Mo (194 K) | lab-measured | thermal conductivity 1.38 W/(cm K)
Bi2Te3 (along c, 298 K) | lab-measured | thermal conductivity 0.007 W/(cm K)
Ge (approximate, 298 K) | lab-measured | thermal conductivity 0.6 W/(cm K)
Al2O3 (ceramic, α, 373 K) | lab-measured | thermal conductivity 0.27 W/(cm K)
LiH (475.2 K) | lab-measured | thermal conductivity 0.0962 W/(cm K)
Pt (high-purity specimen, 100 K) | lab-measured | thermal conductivity 0.775 W/(cm K)
Fe (99.998+% pure, recommended value, 100 K) | lab-measured | thermal conductivity 1.32 W/(cm K)
Sb2Te3 (lattice part, 298 K) | lab-measured | thermal conductivity 0.024 W/(cm K)
Mg2Si0.4Ge0.6 (300 K) | lab-measured | thermal conductivity 0.0268 W/(cm K)
B12As2 (film, epilayer on 6H-SiC grown at 1450 C, twinned, along [111], 298 K) | lab-measured | thermal conductivity 0.256 W/(cm K)
LiNbO3 (hot, temperature-tuned 90° phase-matched crystal) | lab-measured | thermal conductivity 0.034 W/(cm K)
ZnGeP2 (I-42d, chalcopyrite) | lab-measured | thermal conductivity 0.35 W/(cm K)
Ag0.930Pt0.070 (polycrystal, annealed) | lab-measured | thermal conductivity 1.2 W/(cm K)
LiAlSi4O10 (petalite, 391.5 K) | lab-measured | thermal conductivity 0.0277 W/(cm K)
KH2PO4 (194.1 K) | lab-measured | thermal conductivity 0.0139 W/(cm K)
W (1700 K) | lab-measured | thermal conductivity 1.04 W/(cm K)
Au (80 K) | lab-measured | thermal conductivity 3.52 W/(cm K)
Al2O3 (sapphire, along c) | lab-measured | thermal conductivity 0.42 W/(cm K)
ZnSe (190 K) | lab-measured | thermal conductivity 0.33 W/(cm K)
C (polycrystal, graphite, pyrographite, oriented crystallites, in the basal plane) | lab-measured | thermal conductivity 2 W/(cm K)
InAs (lattice part, 298 K) | lab-measured | thermal conductivity 0.29 W/(cm K)
ThO2 (ceramic, hot pressed, bulk density 9.58 g/cm3, platinum alloy glaze, 342.1 K) | lab-measured | thermal conductivity 0.126 W/(cm K)
GaAs (recommended, low defect content, high resistivity, 298 K) | lab-measured | thermal conductivity 0.46 W/(cm K)
GaAs (solid near its melting point) | lab-measured | thermal conductivity 0.07 W/(cm K)
ZnO (ceramic, sintered, density 5.20 g/cm3, 365.6 K) | lab-measured | thermal conductivity 0.206 W/(cm K)
Bi2(SnO3)3 (specimen density 7.64 g/cm3, 339.3 K) | lab-measured | thermal conductivity 0.0259 W/(cm K)
InSb (298 K) | lab-measured | thermal conductivity 0.166 W/(cm K)
Er (along c, 298 K) | lab-measured | thermal conductivity 0.18 W/(cm K)
Nb (Im-3m, bcc, 300 K) | lab-measured | thermal conductivity 0.54 W/(cm K)
Mg (purity at least 99.9%, 900 K) | lab-measured | thermal conductivity 1.45 W/(cm K)
Al2O3 (specimen density and purity not shown, 1273.2 K) | lab-measured | thermal conductivity 0.0588 W/(cm K)
Ca0.099Ba0.901TiO3 (sample density 5.6 g/cm3, 362.7 K) | lab-measured | thermal conductivity 0.0325 W/(cm K)